Reported measurements

formula	refractive index (measured)
Si (at 1550 nm, 750 K)	3.5766
Na2BaTi2(Si2O7)2 (at 589 nm, batisite, greatest principal value)	1.789
MgSiO3 (Pbca, at 589 nm, enstatite, natural green gem, contains some Fe, least principal value)	1.665
ZnSO4(H2O)7 (P212121, at 589 nm, goslarite, greatest principal value)	1.484
CaSO4(Na2SO4)2(H2O)2 (at 589 nm)	1.518
YbF3 (at 589 nm, greatest principal value)	1.593
Cu (film, at 24.8 nm)	0.953
K (at 605 nm, bulk, measured behind glass)	0.066
CdSe (film, at 3000 nm)	2.45
Mg2Ca5O(SiO3)6 (at 589 nm, least principal value)	1.621
SiO2 (powder, mean index of pigment)	1.55
UO2(NO3)2(H2O)6 (at 589 nm, orthorhombic, 298 K)	1.4967
(NH4)5La(SO4)4 (greatest principal value)	1.582
ZnCO3 (at 589 nm, rhombohedral, along c)	1.62
SrTiO3 (at 470 nm)	2.5106
MgSO4(H2O)7 (at 590 nm, epsom salt, middle principal value)	1.455
NaCa2Al2(PO4)2F4(OH)(H2O)2 (P21/m, at 589 nm, morinite, middle principal value)	1.563
SrCO3 (at 589 nm, strontianite, least principal value)	1.518
MoSi2 (I4/mmm, at 400 nm, C11b, along c)	2.991
SiO2 (amorphous, at 546.1 nm, relative to air, 293 K)	1.4601
SiO2 (at 589 nm, tridymite M (monoclinic), synthetic, greatest principal value)	1.473
WO3 (at 589 nm, greatest principal value)	2.703
Mg9(SiO4)4F2 (at 589 nm, clinohumite, middle principal value)	1.647
ZrSiO4 (at 589 nm)	2
Na2Fe(CN)5NO(H2O)2 (at 589 nm, least principal value)	1.56
Mo (at 405 nm, bulk sample)	2.5
Sb2O3 (at 589 nm, senarmontite)	2.1
Ge (at 3000 nm, 298 K)	4.0449
GeTe	6
HFe(SO4)2(H2O)4 (at 589 nm, rhomboclase, natural crystal, least principal value)	1.534
Pb3O4 (at 671 nm)	2.4
AgGaSe2 (at 725 nm, along c)	2.8932